## Xe (solid, low-temperature limit, calorimetric)
Lab-measured results
Debye temperature: 64 K

## B (fitted where Cv is about half the Dulong-Petit value, calorimetric)
Lab-measured results
Debye temperature: 1250 K

## Cu (from Debye-Waller factor, anharmonic terms fitted separately, diffraction)
Lab-measured results
Debye temperature: 320 K

## Li (from heat capacity near T = half theta, calorimetric)
Lab-measured results
Debye temperature: 420 K

## PrRu4Sb12 (Im-3, filled skutterudite, calorimetric)
Lab-measured results
Debye temperature: 232 K

## MnO (approximate value, calorimetric)
Lab-measured results
Debye temperature: 600 K

## Na (elastic, 298 K)
Lab-measured results
Debye temperature: 132 K

## NiSi (film, Bloch-Grüneisen fit with parallel resistor, resistivity)
Lab-measured results
Debye temperature: 408 K